Experimental results

When RbCl is measured, the zone-centre TO phonon is 118 cm⁻¹.
Researchers measured AlSb (F-43m, zincblende, 300 K) and found that its zone-centre TO phonon is 319 cm⁻¹.
Researchers measured Si (diamond, unstressed) and found that its zone-centre TO phonon is 521 cm⁻¹.
Researchers measured GaAs (substrate under ZnSe-ZnTe superlattice, 300 K) and found that its zone-centre TO phonon is 268 cm⁻¹.
When KI is measured, the zone-centre TO phonon is 96 cm⁻¹.
When CdSe (P63mc, wurtzite, E1 (E perpendicular to c)) is measured, the zone-centre TO phonon is 172 cm⁻¹.
Researchers measured RbI and found that its zone-centre TO phonon is 75 cm⁻¹.
Researchers measured AlSb (F-43m, zincblende, 298 K) and found that its zone-centre TO phonon is 318 cm⁻¹.